According to lab measurements, K3C60 (Fm-3m, polycrystal, fcc, pressed pellet, low-pressure end of range) has a superconducting temperature of 19 K.

According to lab measurements, Cu1.5Mo4.5S6 (Chevrel phase) has a superconducting temperature of 10.3 K.

In the laboratory, V (bcc) shows a superconducting temperature of 5.265 K.

According to lab measurements, SmFeAsO0.85F0.15 has a superconducting temperature of 46 K.

According to lab measurements, Nb3Sn0.85Bi0.15 (Pm-3n, A15) has a superconducting temperature of 18.25 K.

According to lab measurements, CoLu3 (orthorhombic) has a superconducting temperature of 0.35 K.

In the laboratory, Ca2Al3Si4 (high-pressure synthesised phase) shows a superconducting temperature of 6.4 K.

In the laboratory, La1.85Sr0.15CuO4 (film, 90 nm thick (001) film) shows a superconducting temperature of 44 K.

In the laboratory, MgB2 (film, MBE-grown film, best value) shows a superconducting temperature of 37 K.

According to lab measurements, Nb (film, film before ion damage, residual resistivity about 17 uohm cm) has a superconducting temperature of 8 K.

In the laboratory, LaMo6S8 (Chevrel phase) shows a superconducting temperature of 7.1 K.

In the laboratory, Al (fcc) shows a superconducting temperature of 1.183 K.

According to lab measurements, Nb0.510N0.490 (Fm-3m, film, B1 (NaCl type)) has a superconducting temperature of 15.6 K.

In the laboratory, ThIr (Cmcm, CrB type, oC8) shows a superconducting temperature of 0.37 K.

In the laboratory, RuSr2GdCu2O8 (polycrystal, onset, approximate, ambient pressure) shows a superconducting temperature of 50 K.

In the laboratory, HfN (Fm-3m, rocksalt) shows a superconducting temperature of 6.92 K.

In the laboratory, CoZr2 (I4/mcm, CuAl2 type) shows a superconducting temperature of 5.5 K.

In the laboratory, HoBa2Cu4O8 (powder, A-centered orthorhombic, onset) shows a superconducting temperature of 80 K.

According to lab measurements, Zr (P63/mmc, α) has a superconducting temperature of 0.72 K.

According to lab measurements, In2Bi has a superconducting temperature of 5.1 K.

In the laboratory, Pb (zero-resistance value) shows a superconducting temperature of 7.2 K.

According to lab measurements, Ta0.525Nb0.525Hf0.65Zr0.65Ti0.65 (Im-3m, film, bcc) has a superconducting temperature of 5.6 K.

In the laboratory, Nb0.1Mo0.9 (Im-3m, bcc) shows a superconducting temperature of 0.3 K.

According to lab measurements, Ba(Fe0.92Co0.08)2As2 (as-grown, not annealed) has a superconducting temperature of 20 K.

According to lab measurements, GaSr2Y0.7Ca0.3Cu2O7 (Ima2, powder, annealed in high-pressure oxygen, nominal composition, small superconducting fraction) has a superconducting temperature of 73 K.

According to lab measurements, TlLaSrCuO5 (P4/mmm, ceramic, TlBa2CuO5 type, onset, nominal composition) has a superconducting temperature of 38 K.

In the laboratory, SnMo5S6 (Chevrel phase) shows a superconducting temperature of 13.4 K.

In the laboratory, Sr0.67Pt3B2 (hP12 (Ba0.67Pt3B2 type)) shows a superconducting temperature of 2.78 K.

According to lab measurements, SmRh4B4 (CeCo4B4 type) has a superconducting temperature of 2.72 K.

In the laboratory, ErBa2Cu3O6.9 (polycrystal, orthorhombic YBa2Cu3O7-d type, approximate, oxygen deficiency about 0.1) shows a superconducting temperature of 92 K.

In the laboratory, H0.01NbSe2 (2H, hydrogen-intercalated 2H-NbSe2) shows a superconducting temperature of 7.45 K.

According to lab measurements, Sr2CuO4 (I4/mmm, maximum Tc, oxygen content 4-δ) has a superconducting temperature of 95 K.